Experimental results

As measured, Al (298 K) is found to have a shear modulus of 24.52 GPa.
Pb (473 K) was studied experimentally, and its shear modulus equals 5.29 GPa.
As measured, Ti (polycrystal) is found to have a shear modulus of 45.5 GPa.
As measured, Ru (P63/mmc, hcp) is found to have a shear modulus of 172 GPa.